Values from experiment

V (273 to 313 K) was studied experimentally, and its linear thermal expansion coefficient equals 7.74 10⁻⁶/K.
As measured, CaAl2Si2O8 (anorthite) is found to have a linear thermal expansion coefficient of 4.8 10⁻⁶/K.
Pt (polycrystal, interconnect wire) was studied experimentally, and its linear thermal expansion coefficient equals 8.8 10⁻⁶/K.
As measured, Ni (mean) is found to have a linear thermal expansion coefficient of 12 10⁻⁶/K.
As measured, WC (approximate) is found to have a linear thermal expansion coefficient of 5.5 10⁻⁶/K.
Ni (4 K) was studied experimentally, and its linear thermal expansion coefficient equals 0.017 10⁻⁶/K.
As measured, (NH4)2Cd2(SO4)3 (cubic phase above the Curie point) is found to have a linear thermal expansion coefficient of 11.4 10⁻⁶/K.
As measured, Ca0.8Mg1.2Si2O6 (C2/c, clinopyroxene, mean from room temperature, along a*) is found to have a linear thermal expansion coefficient of 6.1 10⁻⁶/K.
U3Si (ε, tetragonal, 373 to 673 K) was studied experimentally, and its linear thermal expansion coefficient equals 13.8 10⁻⁶/K.
As measured, Ca (273 to 573 K) is found to have a linear thermal expansion coefficient of 22.7 10⁻⁶/K.
MgF2 (along c, 500 K) was studied experimentally, and its linear thermal expansion coefficient equals 17 10⁻⁶/K.
As measured, SiC (CVD material, indicative value, 298 K) is found to have a linear thermal expansion coefficient of 2.2 10⁻⁶/K.
As measured, Mg (along c, 14 K) is found to have a linear thermal expansion coefficient of 0.084 10⁻⁶/K.
As measured, HfO2 (monoclinic, 298 to 1273 K) is found to have a linear thermal expansion coefficient of 5.85 10⁻⁶/K.
As measured, Se (400 K) is found to have a linear thermal expansion coefficient of 50 10⁻⁶/K.
Zr(MoO4)2 (film, cubic β-ZrW2O8 type, film on glass substrate, 298 to 703 K) was studied experimentally, and its linear thermal expansion coefficient equals -8.66 10⁻⁶/K.
As measured, Ti (α, hcp, approximate value) is found to have a linear thermal expansion coefficient of 9 10⁻⁶/K.
SiC (β (fcc)) was studied experimentally, and its linear thermal expansion coefficient equals 5.3 10⁻⁶/K.
As measured, SrHfO3 (perovskite, 423 to 1073 K) is found to have a linear thermal expansion coefficient of 11.3 10⁻⁶/K.
As measured, U (α, along [100], 298 to 923 K) is found to have a linear thermal expansion coefficient of 36.4 10⁻⁶/K.
ZrB2 was studied experimentally, and its linear thermal expansion coefficient equals 5.7 10⁻⁶/K.
As measured, C (graphite, along c, 298 to 1273 K) is found to have a linear thermal expansion coefficient of 28.6 10⁻⁶/K.
BeO was studied experimentally, and its linear thermal expansion coefficient equals 6.4 10⁻⁶/K.
Zn (in the basal plane, 60 K) was studied experimentally, and its linear thermal expansion coefficient equals -2 10⁻⁶/K.